[experimental] SiC (mean, 293 to 973 K): linear thermal expansion coefficient = 4.7 10⁻⁶/K
[experimental] Sn (gray, 110 to 291 K): linear thermal expansion coefficient = 5.3 10⁻⁶/K